Laboratory data

## CuCl2(H2O)2
Measured results
density: 2.51 g/cm³

## Ca2Mg(AsO4)2(H2O)2 (P-1, talmessite, calculated from unit cell)
Measured results
density: 3.483 g/cm³

## PdS (298 K)
Measured results
density: 6.6 g/cm³

## Ir (293 K)
Measured results
density: 22.54 g/cm³